Laboratory data

## Fe3Pt
Measured results
magnetic order: ferromagnetic

## FeCl2 (hexagonal layer magnetic ion lattice)
Measured results
magnetic order: antiferromagnetic

## BiFeO3 (R3c, G-type with long-period spiral)
Measured results
magnetic order: antiferromagnetic

## Au2MnAl (Fm-3m, L21)
Measured results
magnetic order: ferromagnetic

## Pr1.92Ce0.08CuO4 (as-grown)
Measured results
magnetic order: antiferromagnetic

## CuMn2O4
Measured results
magnetic order: ferrimagnetic

## Mn3CuN
Measured results
magnetic order: ferromagnetic

## CuFeS2 (I-42d, chalcopyrite)
Measured results
magnetic order: antiferromagnetic

## Fe3Mn (cubic)
Measured results
magnetic order: antiferromagnetic

## Fe2O3 (hematite, canted, weak ferromagnet)
Measured results
magnetic order: antiferromagnetic

## Rb2FeF4 (I4/mmm, K2NiF4 type)
Measured results
magnetic order: antiferromagnetic

## CeMg3 (Fm-3m, DO3, first-type)
Measured results
magnetic order: antiferromagnetic

## Ho (ferromagnetic spiral, net moment along c)
Measured results
magnetic order: ferromagnetic

## Fe5SiB2 (I4/mcm, Mo5SiB2 type (T2 phase))
Measured results
magnetic order: ferromagnetic

## Bi0.90Pb0.10(Fe0.95Nb0.05)O3
Measured results
magnetic order: antiferromagnetic

## HoTiO3 (Pnma, perovskite, FxCy configuration)
Measured results
magnetic order: ferrimagnetic

## NaMnF3 (distorted cubic perovskite)
Measured results
magnetic order: antiferromagnetic

## Y9Co7 (itinerant)
Measured results
magnetic order: ferromagnetic

## Sr2LaFe3O9 (perovskite, charge disproportionated insulating state)
Measured results
magnetic order: antiferromagnetic

## MnSe2
Measured results
magnetic order: antiferromagnetic

## PrCo2As2
Measured results
magnetic order: ferrimagnetic

## CeRuPO
Measured results
magnetic order: ferromagnetic

## YTiO3 (GdFeO3 type, moment along c)
Measured results
magnetic order: ferromagnetic

## PbFe0.6W0.2Nb0.2O3 (perovskite)
Measured results
magnetic order: antiferromagnetic

## Mn3Pt (fcc, atomically disordered)
Measured results
magnetic order: antiferromagnetic

## Fe0.68Co0.32
Measured results
magnetic order: ferromagnetic

## NdPd3S4 (Pm-3n, NaPt3O4 type, zero field, collinear, k = (1,0,0))
Measured results
magnetic order: antiferromagnetic

## Ho (transforms to helical antiferromagnetic order on heating)
Measured results
magnetic order: ferromagnetic

## KO2 (zero field, metamagnetic in high field)
Measured results
magnetic order: antiferromagnetic

## Zn0.98Fe0.02O (from room-temperature hysteresis, very weak magnetisation, 298 K)
Measured results
magnetic order: ferromagnetic

## FeRh (ordered equiatomic alloy)
Measured results
magnetic order: antiferromagnetic

## Cr2Ge2Te6 (monolayer)
Measured results
magnetic order: ferromagnetic